{"formula": "Pb3Fe2WO9 (ceramic, local rhombohedral model, 2 of 6 W-O bonds, for W-O, 120 K)", "source": "measured", "bond length [Å]": 1.88}
{"formula": "GeO2 (amorphous, mean, for Ge-O)", "source": "measured", "bond length [Å]": 1.74}
{"formula": "AgCN (for Ag-N)", "source": "measured", "bond length [Å]": 2.06}
{"formula": "TeO2 (β, equatorial, shortest Te-O, for Te-O)", "source": "measured", "bond length [Å]": 1.88}
{"formula": "Li (Im-3m, bcc, for Li-Li, 298 K)", "source": "measured", "bond length [Å]": 3.039}
{"formula": "LiBr (for Li-Br)", "source": "measured", "bond length [Å]": 2.751}
{"formula": "GaAs (F-43m, zincblende, for Ga-As, 300 K)", "source": "measured", "bond length [Å]": 2.4479}
{"formula": "Co2P4O12 (C2/c, powder, mean M-O distance, second of two six-coordinated cation sites, for Co-O)", "source": "measured", "bond length [Å]": 2.08}
{"formula": "K3Pd(SO3)2HCl2 (Cmc21, orthorhombic, for Pd-Cl)", "source": "measured", "bond length [Å]": 2.384}
{"formula": "BrF3 (solid, shortest of three unequal bonds, for Br-F)", "source": "measured", "bond length [Å]": 1.72}
{"formula": "VOSO4 (α, tetragonal, single short bond in distorted MO6 octahedron, for V-O)", "source": "measured", "bond length [Å]": 1.63}
{"formula": "SmF3 (YF3 type, single value for 9-fold coordination, for Sm-F)", "source": "measured", "bond length [Å]": 2.39}
{"formula": "Cs2Pt(CN)4(FHF)0.23 (tetragonal, for Pt-Pt)", "source": "measured", "bond length [Å]": 2.87}
{"formula": "K3UO2F5 (short bond in uranyl group, for U-O)", "source": "measured", "bond length [Å]": 1.76}
{"formula": "Cu(NH4)2(SO4)2(H2O)6 (shortest 2 of 6 bonds, rhombic distortion, for Cu-O)", "source": "measured", "bond length [Å]": 1.96}
{"formula": "Li3NiCoMnO6 (R-3m, α-NaFeO2 type, for Ni-O)", "source": "measured", "bond length [Å]": 2.03}
{"formula": "K2ZrF6 (shortest terminal Zr-F, for Zr-F)", "source": "measured", "bond length [Å]": 2.12}
{"formula": "TaO2 (rutile type, four of the six M-X bonds, for Ta-O)", "source": "measured", "bond length [Å]": 2.03}
{"formula": "TaC (Fm-3m, rock-salt, for Ta-C)", "source": "measured", "bond length [Å]": 2.227}
{"formula": "S (orthorhombic, for S-S, 298 K)", "source": "measured", "bond length [Å]": 2.037}
{"formula": "RbAl(NH2)4 (P4/n, for Al-N)", "source": "measured", "bond length [Å]": 1.83}
{"formula": "Na4Cu(NH3)4(Cu(S2O3)2)2 (for Cu-N)", "source": "measured", "bond length [Å]": 1.994}
{"formula": "Ba1.14Mo8O16 (triclinic, Mo(2)-O(7), regular clusters, for Mo-O)", "source": "measured", "bond length [Å]": 2.043}
{"formula": "EuFeO3 (Pnma, powder, orthorhombic perovskite, Pbnm setting, shortest Fe-O, to O(1), for Fe-O)", "source": "measured", "bond length [Å]": 2.001}